- InSb (zincblende, for In-Sb): bond length (measured) 2.8 Å
- AlF3 (Cmcm, orthorhombic, mean, same for both Al sites, for Al-F): bond length (measured) 1.799 Å
- Ho (P63/mmc, hcp, for Ho-Ho, 298 K): bond length (measured) 3.49 Å
- Ti2O3 (R-3c, corundum type, shorter of two distances, for Ti-O): bond length (measured) 2.01 Å
- S (S6·S10, mean within S10 molecules, for S-S, 163 K): bond length (measured) 2.058 Å
- CdF2 (CaF2 type, for Cd-F): bond length (measured) 2.333 Å
- Pr4As3 (I-43d, powder, anti-Th3P4 type, for Pr-As): bond length (measured) 2.978 Å
- ZnCl2(NH3)2 (Imma, orthorhombic, for Zn-Cl): bond length (measured) 2.273 Å
- UOTe (for U-O): bond length (measured) 2.39 Å
- Sm2Si2O7 (P41, low-temperature form, shortest of 16 Si-O distances, for Si-O): bond length (measured) 1.577 Å
- FeOCl (Pmmn, for Fe-O): bond length (measured) 1.964 Å
- SmCl(OH)2 (P21/m, for Sm-O): bond length (measured) 2.332 Å